Values from experiment

compound & method & refractive index \\
\hline
Mn3O4 (at 671 nm, hausmannite, Li light, in the basal plane) & experiment & 2.46 \\